Laboratory data

Ca2FeOsO6 (double perovskite) | measured | magnetic order ferrimagnetic
Fe4N (Fe4N type) | measured | magnetic order ferromagnetic
CsDy(MoO4)2 (ferromagnetic along c, antiferromagnetic along a) | measured | magnetic order antiferromagnetic
MnAu2 (spiral, k along c; metamagnetic) | measured | magnetic order antiferromagnetic
TbMo6S8 (R-3, powder, Chevrel phase, rhombohedral) | measured | magnetic order antiferromagnetic
FeGeO3 (C2/c, clinopyroxene) | measured | magnetic order antiferromagnetic
GdVO3 (orthorhombic, canted) | measured | magnetic order antiferromagnetic
Cr0.8269Fe0.1731 (polycrystal) | measured | magnetic order antiferromagnetic
Sc2FeRu5B2 | measured | magnetic order antiferromagnetic
CrCl2 (Pnnm) | measured | magnetic order antiferromagnetic
Eu0.95La0.05B6 | measured | magnetic order ferromagnetic
ErFeMn | measured | magnetic order ferrimagnetic
TbMnO3 (incommensurate) | measured | magnetic order antiferromagnetic
Rh0.8Co1.2MnSn (Fm-3m, L2_1 Heusler) | measured | magnetic order ferromagnetic
Fe2GeS4 | measured | magnetic order antiferromagnetic
Ba2FeWO6 (Fm-3m, polycrystal, double perovskite) | measured | magnetic order antiferromagnetic